Researchers measured Ge (Fd-3m, at 619.9 nm, diamond) and found that its extinction coefficient is 0.933.
When Cu (at 10000 nm) is measured, the extinction coefficient is 60.
When Be (at 516.6 nm, 298 K) is measured, the extinction coefficient is 3.18.
When PbTe (at 248 nm) is measured, the extinction coefficient is 1.
When Ag (at 492 nm) is measured, the extinction coefficient is 2.72.
When Pt (film, at 600 nm) is measured, the extinction coefficient is 4.5.
When W (at 10600 nm, 298 K) is measured, the extinction coefficient is 44.4.
Researchers measured SiO2 (at 100000 nm, α-quartz, along c) and found that its extinction coefficient is 0.000477.
Researchers measured Zn (at 592 nm, along c) and found that its extinction coefficient is 3.9961.
When GaAs (at 400 nm) is measured, the extinction coefficient is 2.146.
Researchers measured Ni (at 9537 nm) and found that its extinction coefficient is 35.3.
When Sb (at 600 nm, along c) is measured, the extinction coefficient is 4.191.
Researchers measured Fe2Al5 (at 505 nm) and found that its extinction coefficient is 2.57.
When Na (film, at 600 nm, 298 K) is measured, the extinction coefficient is 2.48.
Researchers measured GaAs (at 250 nm) and found that its extinction coefficient is 4.106.
Researchers measured Zn (at 545 nm, along c) and found that its extinction coefficient is 3.9129.
When W (at 400 nm, 298 K) is measured, the extinction coefficient is 2.41.
Researchers measured Ag (at 640 nm) and found that its extinction coefficient is 4.2.
When Os (at 633 nm) is measured, the extinction coefficient is 1.6577.
When CdS (at 225.4 nm, uniaxial (hexagonal) crystal, in the basal plane) is measured, the extinction coefficient is 1.55.
Researchers measured GaP (at 488 nm, 298 K) and found that its extinction coefficient is 0.0034.
Researchers measured Ni (film, at 668 nm, electrolytically deposited) and found that its extinction coefficient is 3.8.
When GeO2 (amorphous, at 10600 nm) is measured, the extinction coefficient is 0.9.
Researchers measured TiN0.6C0.4 (at 600 nm) and found that its extinction coefficient is 2.1.
Researchers measured C (amorphous, film, at 632 nm, diamond-like carbon, laser-ablated from graphite, 308 nm, 8e8 W/cm2) and found that its extinction coefficient is 0.6.
Researchers measured Au (film, at 1938 nm) and found that its extinction coefficient is 13.78.
When Se (at 620 nm, in the basal plane) is measured, the extinction coefficient is 0.6497.
Researchers measured Rh (film, at 2500 nm, indicative, varies with preparation) and found that its extinction coefficient is 16.216.
Researchers measured Au (film, at 1000 nm, 298 K) and found that its extinction coefficient is 6.04.
When Pt (film, at 1000 nm, sputtered) is measured, the extinction coefficient is 6.3.
Researchers measured Ni2Si (film, at 400 nm, polycrystalline film) and found that its extinction coefficient is 1.652.
When Au (at 600 nm, bulk sample, 298 K) is measured, the extinction coefficient is 3.24.